Measured properties

In the laboratory, NdCuGe (P6/mmm, AlB2 type) shows a unit cell of a = 4.277 Å, c = 3.881 Å. In the laboratory, Sr2Co2O5 (brownmillerite, average cell with disordered tetrahedral chains, Imma setting) shows a unit cell of a = 5.464 Å, b = 15.649 Å, c = 5.567 Å. According to lab measurements, SrB3O4(OH)3(H2O) (colemanite type) has a unit cell of a = 8.794 Å, b = 11.471 Å, c = 6.263 Å. In the laboratory, B3Rh7 (P63mc, Fe3Th7 type) shows a unit cell of a = 7.47 Å, c = 4.78 Å.